When Ni (mean of literature values) is measured, the work function is 4.84 eV.
Researchers measured InSb (F-43m, zincblende, 300 K) and found that its work function is 4.8 eV.
Researchers measured ThB6 (effective Richardson value) and found that its work function is 2.9 eV.
When ZnO (bulk, approximate) is measured, the work function is 4.45 eV.
Researchers measured LaB6 (polycrystal, effective, extrapolated to 0 K from 1500-1675 K) and found that its work function is 2.66 eV.
When ZnO is measured, the work function is 5.3 eV.
Researchers measured Au (polycrystal, Richardson value with fitted prefactor) and found that its work function is 5.4 eV.
Researchers measured Cu2O (Pn-3m, cuprite, approximate, 300 K) and found that its work function is 4.84 eV.
When W (polycrystal, wire surface without thorium monolayer) is measured, the work function is 4.5 eV.
Researchers measured Li (polycrystal) and found that its work function is 3.1 eV.
When InSb (film, n-type, 1e15 cm-3) is measured, the work function is 4.42 eV.
Researchers measured CaB6 (cubic hexaboride, Richardson work function, hot cathode surface) and found that its work function is 2.86 eV.
When Fe (Im-3m, (111) face, bcc) is measured, the work function is 4.81 eV.
Researchers measured Pt (average of literature values) and found that its work function is 5.36 eV.
When Au (film, electroless deposited) is measured, the work function is 5.1 eV.
Researchers measured GaAs (F-43m, zincblende) and found that its work function is 4.71 eV.